Measured properties

Experiments find that Pb (Fm-3m, A1 (fcc)) has a work function of 4 eV. Experiments find that Ni has a work function of 4.8 eV. Experiment gives SrO (Richardson plot value with fitted A, 1200 K) a work function of 2.2 eV. Experiments find that Ca (photoelectric, photocathode table) has a work function of 2.9 eV. Experiments find that Mo (polycrystal, effective mean value from Li and I surface ionization at high temperature) has a work function of 4.3 eV. Experiments find that Pt (Richardson plot value with fitted A, 1600 to 1800 K) has a work function of 5.4 eV. Experiments find that Ag (vacuum work function) has a work function of 4.3 eV. Experiments find that Ag has a work function of 4.5 eV. Experiments find that Ir (approximate, effective work function of electrode) has a work function of 5.6 eV. Experiment gives Pt (Richardson plot value, 1700 to 2100 K) a work function of 5.3 eV. Experiments find that SnO2 (film, undoped, spin-coated) has a work function of 5.3 eV. Experiment gives CrSi2 a work function of 3.7 eV. Experiment gives W ((110) face, 298 K) a work function of 5.1 eV. Experiments find that Re has a work function of 5 eV. Experiments find that Ta (after long outgassing at 2200 K) has a work function of 4.2 eV. Experiments find that Lu (polycrystal, not well substantiated) has a work function of 3.3 eV. Experiment gives Re ((10-11) face, clean, annealed below 800 K, second of two surface structures; flat facet may raise measured value) a work function of 5.4 eV. Experiment gives SiC a work function of 3.5 eV. Experiment gives CuSbS2 (surface cleaned in vacuo, no thermal treatment, Sb- and S-rich surface) a work function of 4.8 eV. Experiment gives Pd (mean value over faces) a work function of 5 eV. Experiment gives Ti (α, close-packed hexagonal) a work function of 4.2 eV. Experiments find that Pb has a work function of 4.2 eV. Experiments find that YbB6 (apparent (Richardson) work function) has a work function of 3.1 eV. Experiments find that Au (film, transistor contact metal) has a work function of 5.2 eV. Experiments find that Mo (average of reported values) has a work function of 4.2 eV. Experiments find that Pr has a work function of 2.8 eV. Experiment gives Pr0.12La0.88B6 (effective work function, activated at 1923 K; bulk composition, surface La-enriched, 1873 K) a work function of 2.9 eV. Experiment gives Mo (Im-3m, (100) face, bcc) a work function of 4.5 eV. Experiment gives SrO a work function of 2 eV. Experiment gives LuB6 (apparent (Richardson) work function) a work function of 3 eV. Experiments find that W has a work function of 4.5 eV. Experiment gives (ZrO2)0.9(CaO)0.1 (in low-pressure oxygen, 1850 K) a work function of 3.1 eV.